Measured properties

ZnO (acceptor, approximate, from donor-acceptor pair recombination, for Li) by measurement -> defect level above the valence band 0.3 eV